Reported measurements

Q: What unit cell has been measured for Be7Fe (hexagonal)?
A: a = 4.137 Å, c = 10.72 Å.

Q: What unit cell has been measured for La1.8Sr1.2Cu2O6 (powder)?
A: a = 3.858 Å, c = 20.002 Å.

Task: give the experimental result for K2BaFe(NO2)6.
Answer: unit cell a = 10.45 Å

Task: give the experimental result for PFeCl8 ([PCl4][FeCl4], orthorhombic).
Answer: unit cell a = 6.231 Å, b = 13.479 Å, c = 14.078 Å

Task: give the experimental result for AgPdZr2F11.
Answer: unit cell a = 9.351 Å, b = 6.991 Å, c = 7.801 Å

Q: What unit cell has been measured for ZnCd2In2Sn3As8 (sphalerite-type)?
A: a = 6.006 Å.

Task: give the experimental result for InFeZn4O7 (P63/mmc, (1,4)-type).
Answer: unit cell a = 3.294 Å, c = 32.99 Å

Q: What unit cell has been measured for La2CuO4 (orthorhombic, as-grown, oxygen content not fixed, 10 K)?
A: a = 5.362 Å.

Task: give the experimental result for EuTe4 (orthorhombic, normal state cell, without CDW superstructure, 298 K).
Answer: unit cell a = 4.512 Å, b = 4.635 Å, c = 15.675 Å

Task: give the experimental result for ZnS (R3m, 15R, hexagonal axes).
Answer: unit cell a = 3.82 Å, c = 46.8 Å

Task: give the experimental result for Sm3Fe5O12 (garnet).
Answer: unit cell a = 12.529 Å

Q: What unit cell has been measured for Ce (Fm-3m, fcc, fcc phase stable above the dhcp phase)?
A: a = 5.16 Å.

Q: What unit cell has been measured for NiMnSb (half-Heusler)?
A: a = 5.93 Å.

Task: give the experimental result for Rb2PtBr6 (Fm-3m, powder, K2PtCl6 type, cubic).
Answer: unit cell a = 10.41 Å

Q: What unit cell has been measured for CeNiAl (P-62m, ZrNiAl type)?
A: a = 6.98 Å, c = 4.02 Å.

Task: give the experimental result for Y(OH)2Cl (2s orthorhombic Ln(OH)2Cl type).
Answer: unit cell c = 12.56 Å

Q: What unit cell has been measured for Cu2BaSnS4 (trigonal)?
A: a = 6.367 Å.

Task: give the experimental result for URe2 (orthorhombic, form stable below 180 C).
Answer: unit cell a = 5.6 Å, b = 9.18 Å, c = 8.46 Å

Q: What unit cell has been measured for K0.5Na0.5NbO3 (orthorhombic perovskite, 295 K)?
A: a = 5.657 Å, b = 3.955 Å, c = 5.672 Å.

Task: give the experimental result for YbVO3 (orthorhombic perovskite, Pbnm, 298 K).
Answer: unit cell a = 5.23 Å, b = 5.578 Å, c = 7.54 Å

Q: What unit cell has been measured for ErCo3B2 (P6/mmm, 298 K)?
A: a = 5.006 Å.

Task: give the experimental result for SmFeO3 (distorted perovskite).
Answer: unit cell a = 5.394 Å, b = 5.592 Å, c = 7.711 Å

Q: What unit cell has been measured for Na3Ca3AlAs4 (hexagonal)?
A: a = 9.399 Å, c = 7.21 Å.

Q: What unit cell has been measured for Na3CaPSiO7 (clinophosinaite, natural, Yukspor specimen)?
A: a = 7.3 Å, b = 12.21 Å, c = 14.81 Å.

Q: What unit cell has been measured for Ca0.01WO3 (orthorhombic perovskite tungsten bronze)?
A: a = 7.489 Å, b = 7.351 Å, c = 3.853 Å.

Q: What unit cell has been measured for CuSi2P3 (ZnS structure)?
A: a = 5.26 Å.

Task: give the experimental result for NpOS (P4/nmm, PbFCl type).
Answer: unit cell a = 3.815 Å

Task: give the experimental result for Na2UF6 (β2, hexagonal).
Answer: unit cell a = 5.95 Å, c = 3.73 Å

Task: give the experimental result for MnS (P63mc, wurtzite, red form).
Answer: unit cell a = 3.976 Å, c = 6.432 Å

Task: give the experimental result for CoCl2(H2O)2.
Answer: unit cell b = 8.544 Å

Task: give the experimental result for TmRu2 (P63/mmc, MgZn2 type (C14)).
Answer: unit cell a = 5.23 Å, c = 8.74 Å

Q: What unit cell has been measured for Cs0.35V3O7 (P63/m, hexagonal, sub-cell, a/3)?
A: a = 9.88 Å.